Task: give the experimental result for CrF3 (rhombohedral, specific gravity).
Answer: density 3.8 g/cm³

Task: give the experimental result for ZnS (ceramic, transparent ceramic).
Answer: density 4.1 g/cm³

Q: What density has been measured for LaOCl (P4/nmm, PbFCl type, X-ray density from lattice constants)?
A: 5.4 g/cm³.

Task: give the experimental result for ZnFe2O4 (293 K).
Answer: density 5.3 g/cm³

Q: What density has been measured for BaO (cubic, 298 K)?
A: 6 g/cm³.

Task: give the experimental result for Ni0.963V0.037 (polycrystal, 293 K).
Answer: density 8.9 g/cm³

Q: What density has been measured for K2Mn2(SO4)3 (P213, langbeinite type)?
A: 3.1 g/cm³.

Task: give the experimental result for GdAl2.
Answer: density 5.7 g/cm³

Q: What density has been measured for NaIO4(H2O)3 (hexagonal, 298 K)?
A: 3.2 g/cm³.

Q: What density has been measured for CaLu2S4 (orthorhombic)?
A: 5.4 g/cm³.

Task: give the experimental result for TlNO3 (294.55 K).
Answer: density 5.6 g/cm³

Task: give the experimental result for Ce (β, phase not stable at 20 C, measurement temperature unclear).
Answer: density 6.7 g/cm³

Q: What density has been measured for Zr2Be17 (hexagonal, theoretical density)?
A: 3 g/cm³.

Q: What density has been measured for C60 (fcc fullerene crystal)?
A: 1.6 g/cm³.

Q: What density has been measured for YVO4 (I41/amd, wakefieldite, synthetic)?
A: 4.2 g/cm³.

Q: What density has been measured for Am (printed as specific gravity)?
A: 14 g/cm³.

Q: What density has been measured for Y2O3 (theoretical full density)?
A: 5 g/cm³.

Task: give the experimental result for Pr (P63/mmc, α, double hcp (ABAC), 298 K).
Answer: density 6.8 g/cm³

Q: What density has been measured for MgF2 (sellaite)?
A: 3.1 g/cm³.

Q: What density has been measured for MgSO4(H2O)4 (P21/c, leonhardtite, 298 K)?
A: 2 g/cm³.

Q: What density has been measured for Zn2P2O7 (C2/c, α, X-ray density)?
A: 4.1 g/cm³.

Q: What density has been measured for Sn (α (grey tin, cubic))?
A: 5.8 g/cm³.

Task: give the experimental result for Ba2Mn2Fe12O22 (Y-type hexaferrite).
Answer: density 5.4 g/cm³

Task: give the experimental result for (H2GaNH2)3 (monoclinic, 106 K).
Answer: density 2.4 g/cm³

Task: give the experimental result for MoN (hexagonal, theoretical density).
Answer: density 9.2 g/cm³

Q: What density has been measured for Pa (298 K)?
A: 15 g/cm³.

Q: What density has been measured for SiC (ceramic, pressureless sintered)?
A: 3.1 g/cm³.

Task: give the experimental result for MoB (293 K).
Answer: density 8.7 g/cm³

Q: What density has been measured for Ta0.2008Mo0.7992?
A: 12 g/cm³.

Q: What density has been measured for ZnSe (F-43m)?
A: 5.3 g/cm³.

Q: What density has been measured for Cu6Sb (horsfordite)?
A: 8.8 g/cm³.

Task: give the experimental result for Lu (given as specific gravity, 293 K).
Answer: density 9.8 g/cm³